## MnO
Measured results
heat of fusion: 59 kJ/mol

## CO (hexagonal)
Measured results
heat of fusion: 0.84 kJ/mol

## K
Measured results
heat of fusion: 2.3 kJ/mol

## Se (monoclinic, metastable phase, at 413 K)
Measured results
heat of fusion: 3.2 kJ/mol

## CO (solid)
Measured results
heat of fusion: 0.8 kJ/mol

## Fe3O4
Measured results
heat of fusion: 138 kJ/mol

## Na2B4O7
Measured results
heat of fusion: 83 kJ/mol

## Cu
Measured results
heat of fusion: 13 kJ/mol

## Mg (P63/mmc, hcp)
Measured results
heat of fusion: 8.8 kJ/mol

## CaBr2 (tetragonal)
Measured results
heat of fusion: 29 kJ/mol

## Si
Measured results
heat of fusion: 51 kJ/mol

## Sb2O3 (orthorhombic)
Measured results
heat of fusion: 55 kJ/mol

## CaCl2
Measured results
heat of fusion: 26 kJ/mol

## ZrF4
Measured results
heat of fusion: 64 kJ/mol

## Cu
Measured results
heat of fusion: 13 kJ/mol

## PbI2
Measured results
heat of fusion: 21 kJ/mol

## Ni
Measured results
heat of fusion: 17 kJ/mol

## Sc
Measured results
heat of fusion: 14 kJ/mol

## Ir
Measured results
heat of fusion: 41 kJ/mol

## CoBr2
Measured results
heat of fusion: 27 kJ/mol

## N2O4 (solid)
Measured results
heat of fusion: 15 kJ/mol

## Al2O3
Measured results
heat of fusion: 113 kJ/mol

## Fe3O4 (magnetite)
Measured results
heat of fusion: 138 kJ/mol

## Hf(BH4)4
Measured results
heat of fusion: 14 kJ/mol